Laboratory data

compound, source, Young's modulus [GPa]
"Ge (along [111], 77 K)", experimental, 158
"Al2O3 (ceramic, 99.1% pure, cold pressed and sintered)", experimental, 440
"BaTiO3 (polycrystal, tetragonal, isotropic average from single-crystal data, 293 K)", experimental, 178
"Mg80Y5Ni15 (amorphous, melt-spun metallic glass)", experimental, 46
"Fe (Im-3m, alpha, bcc)", experimental, 197
CuCl, experimental, 25
"Ir (static, in tension)", experimental, 517
"Si3N4 (ceramic, sintered, 1260 K)", experimental, 300
"SiO2 (amorphous, film, LTO deposited oxide on Si, possibly densified by indentation, 298 K)", experimental, 83
Fe0.813Ga0.187 (along [111]), experimental, 297
"Cu (phosphorus-deoxidised commercial copper, 298 K)", experimental, 117
Cu (commercial-purity C1100), experimental, 130
"C (amorphous, amorphous diamond)", experimental, 800
"SiC (film, 3C, polycrystalline film on Si)", experimental, 457
"Mg (polycrystal, drawn, annealed)", experimental, 42
"Mg (P63/mmc, hcp, 293 K)", experimental, 44
Th (fcc), experimental, 72
"SiC (P63mc, 4H, along [2-1-10])", experimental, 481
"SiC (ceramic, hot-pressed)", experimental, 442
"Si (film, undoped LPCVD polysilicon, deposited at 630 °C, 0.2 μm thick)", experimental, 160
"C (film, diamond, nanocrystalline CVD film)", experimental, 1120
"SiC (ceramic, α, sintered, 98% dense, 298 K)", experimental, 417
"BeO (ceramic, approximate, bulk density 2.85 g/cm3)", experimental, 352
"SiC (β, whisker, along its axis)", experimental, 620
NH4H2PO4 (along [110]), experimental, 19
Cu (140 K), experimental, 135
"Al2O3 (ceramic, sintered, about 5% porosity)", experimental, 366
"Rh (dynamic loading, 293 K)", experimental, 378
"Al2O3 (R-3c, sapphire, along 60 deg from c)", experimental, 345
"Cu (Hill average from measured single-crystal constants, 298 K)", experimental, 128
"Nb3Sn (Pm-3n, polycrystal, A15, doped with 2 at.% Ti, 300 K)", experimental, 144
"SiO2 (amorphous, fused quartz glass)", experimental, 78